MnCO3 (natural, 298 K) by measurement -> formation enthalpy -894 kJ/mol
FeS (α, hexagonal) by measurement -> formation enthalpy -101 kJ/mol
CuBr2 (298 K) by measurement -> formation enthalpy -138 kJ/mol
ReBr3 (298 K) by measurement -> formation enthalpy -164 kJ/mol